Laboratory data

Experiment gives NaCl (Fm-3m, NaCl type) a melting point of 800 °C.
Experiments find that Mg2B2O5 (whiskers) has a melting point of 1360 °C.
Experiments find that Pt0.798Ir0.202 (20 wt% Ir) has a melting point of 1830 °C.
Experiment gives CrBr3 (hexagonal) a melting point of 812 °C.